Laboratory data

- AgI (at 589 nm, iodyrite, in the basal plane): refractive index (experimental) 2.21
- CdS (at 633 nm, hexagonal (6mm), along c): refractive index (experimental) 2.477
- SiO2 (at 589 nm, coesite, least principal value): refractive index (experimental) 1.599
- PbTe (film, in infrared transparency range beyond 3.8 um): refractive index (experimental) 5.5
- LiNaZrSi6O15 (at 589 nm, zektzerite, natural crystal with some Ti and Hf, greatest principal value): refractive index (experimental) 1.584
- BeAl2O4 (at 589 nm, chrysoberyl, birefringent, single value): refractive index (experimental) 1.75
- Na2Fe5(Si8O22)(OH)2 (at 589 nm, riebeckite, least principal value): refractive index (experimental) 1.675
- NH4ClO4 (at 589 nm, orthorhombic): refractive index (experimental) 1.482
- K2Mg(SO4)2(H2O)6 (at 589 nm, schoenite (picromerite), middle principal value): refractive index (experimental) 1.4629
- CsDy(SO4)2(H2O)4 (P21/c, at 435 nm, greatest principal value): refractive index (experimental) 1.562
- MnZn2SiO5(H2O) (at 589 nm, hodgkinsonite, least principal value): refractive index (experimental) 1.72
- C60 (at 630 nm, fullerite): refractive index (experimental) 2.2
- KGd(WO4)2 (Yb-doped, least principal value): refractive index (experimental) 1.986
- C (Fd-3m, at 589 nm, diamond, yellow light): refractive index (experimental) 2.42
- RbCl (at 1550 nm): refractive index (experimental) 1.48
- PbF2 (at 589 nm, 9-coordinated Pb, mean over crystal directions if anisotropic): refractive index (experimental) 1.847